Experimental results

According to lab measurements, Pu (α, 373 K) has a thermal conductivity of 6.62 W/(m K). According to lab measurements, Mo (673 K) has a thermal conductivity of 125 W/(m K). According to lab measurements, Te (α, at STP) has a thermal conductivity of 1.7 W/(m K). According to lab measurements, H2O (ice) has a thermal conductivity of 2.22 W/(m K). According to lab measurements, Fe (300 K) has a thermal conductivity of 80.1 W/(m K). In the laboratory, Al2O3 (sapphire, 60° orientation, 673 K) shows a thermal conductivity of 13 W/(m K). In the laboratory, Ti (at STP) shows a thermal conductivity of 20 W/(m K). In the laboratory, Zn0.98Al0.02O (solid-state reaction sample, 1273 K) shows a thermal conductivity of 5.4 W/(m K). According to lab measurements, CdSb (3.6e+17 carriers per cm³, Cu-doped, p-type, 298 K) has a thermal conductivity of 1.9 W/(m K). According to lab measurements, TaB2 (300 K) has a thermal conductivity of 16 W/(m K). According to lab measurements, Mg (hcp) has a thermal conductivity of 157 W/(m K). In the laboratory, TiO2 (along c) shows a thermal conductivity of 11.7 W/(m K). In the laboratory, TiC (373 K) shows a thermal conductivity of 28.5 W/(m K). In the laboratory, Sn (moderate temperatures, up to 400 F) shows a thermal conductivity of 64 W/(m K). In the laboratory, Sb (polycrystal, 600 K) shows a thermal conductivity of 18 W/(m K). In the laboratory, Ni (Fm-3m, 500 K) shows a thermal conductivity of 72.1 W/(m K). In the laboratory, Cu (commercial-purity copper) shows a thermal conductivity of 391 W/(m K). According to lab measurements, ThO2 (ceramic, typical value, 298 K) has a thermal conductivity of 10.4 W/(m K). In the laboratory, AgI (F-43m, polycrystal, sphalerite, pressed powder, 298 K) shows a thermal conductivity of 0.42 W/(m K). In the laboratory, GdS (approximate, 100 K) shows a thermal conductivity of 13 W/(m K). According to lab measurements, TiO2 (ceramic, 0% porosity, 673 K) has a thermal conductivity of 3.8 W/(m K). In the laboratory, BaTiO3 (100 K) shows a thermal conductivity of 13 W/(m K). According to lab measurements, Cu24.8Nb2Sn7.2S32 (polycrystal, colusite, disordered, lattice part, sintered at 973 K, approximate, 670 K) has a thermal conductivity of 0.51 W/(m K). In the laboratory, Al2O3 (sapphire, 600 K) shows a thermal conductivity of 18.9 W/(m K).